Laboratory data

When N2 (β (hexagonal), 39 K) is measured, the unit cell is a = 4.04 Å, c = 6.6 Å.
Researchers measured CaMg(CO3)2 (R-3, dolomite) and found that its unit cell is a = 4.8 Å.
Researchers measured Fe (Im-3m, δ) and found that its unit cell is a = 2.93 Å.
Researchers measured Tl6Ge2Te6 (triclinic) and found that its unit cell is b = 9.7 Å.
Researchers measured Nb2C (hexagonal, ζ-Fe2N type) and found that its unit cell is a = 5.41 Å, c = 4.96 Å.
When TaSe2 (octahedral coordination) is measured, the unit cell is c = 6.27 Å.
Researchers measured Y2BaCuO5 (orthorhombic) and found that its unit cell is a = 12.18 Å, b = 5.66 Å, c = 7.13 Å.
When FeCl3 (R-3, FeCl3 type) is measured, the unit cell is a = 6.06 Å.
When FeBr2 (P-3m1, CdI2 type) is measured, the unit cell is c = 6.22 Å.
Researchers measured AgFeP2O7 (NaFeP2O7 (II) type) and found that its unit cell is a = 7.33 Å, b = 8 Å, c = 9.57 Å.
When FePd (P4/mmm, L1_0, face-centred tetragonal cell) is measured, the unit cell is a = 3.85 Å.
Researchers measured Th (Fm-3m, powder, fcc, 298 K) and found that its unit cell is a = 5.08 Å.
Researchers measured Ce4S3(Si2O7) (tetragonal) and found that its unit cell is a = 12.05 Å, c = 14.24 Å.
When CuNCS (R3m, β, 3R) is measured, the unit cell is a = 3.86 Å, c = 16.45 Å.
Researchers measured CaMg(CO3)2 (dolomite, partly cation-disordered by heat treatment at 1200 C) and found that its unit cell is a = 4.8 Å, c = 15.99 Å.
When Rb2NpF7 (K2NbF7 type) is measured, the unit cell is a = 6.26 Å, b = 13.42 Å, c = 8.9 Å.
When Al5(PO4)3(SO4)(OH)4(H2O)4 (kribergite) is measured, the unit cell is a = 18.13 Å, b = 13.52 Å, c = 7.5 Å.
Researchers measured B3Ru7 (P63mc, D10_2 (Fe3Th7 type)) and found that its unit cell is a = 7.46 Å, c = 4.71 Å.
When AgGaGe4Se10 (orthorhombic γ-phase) is measured, the unit cell is b = 23.71 Å.
When GaN (300 K) is measured, the unit cell is a = 3.19 Å, c = 5.18 Å.
Researchers measured Zr0.92Y0.08O1.96 (P42/nmc, tetragonal, along c, 298 K) and found that its unit cell is c = 5.16 Å.
Researchers measured Ce5Si4 (P41212, Zr5Si4 type) and found that its unit cell is a = 7.93 Å, c = 15.04 Å.
When LiNi0.5Co0.2Mn0.3O2 (R-3m, powder) is measured, the unit cell is a = 2.87 Å, c = 14.25 Å.
When Li3NiF6 (α, cryolite-related orthorhombic) is measured, the unit cell is a = 9.6 Å, b = 8.37 Å, c = 4.9 Å.
Researchers measured GaSb (300 K) and found that its unit cell is a = 6.09 Å.
Researchers measured Fe5B2P (tetragonal) and found that its unit cell is a = 5.48 Å, c = 10.33 Å.
Researchers measured PbTaS2 (hexagonal) and found that its unit cell is c = 17.5 Å.
Researchers measured WO2 (monoclinic) and found that its unit cell is b = 4.9 Å.
When ZrAl (TlI type) is measured, the unit cell is c = 4.27 Å.
When Ta2Si (I4/mcm, Al2Cu type, tetragonal) is measured, the unit cell is a = 6.16 Å, c = 5.04 Å.
When CdS (F-43m, zincblende, 298 K) is measured, the unit cell is a = 5.81 Å.
When CoSb (P63/mmc, B8_1) is measured, the unit cell is a = 3.88 Å, c = 5.18 Å.